Fe2(PO4)O (Pnma, α, Fe(II) site, for Fe, 220.5 K) | lab-measured | quadrupole splitting 2.583 mm/s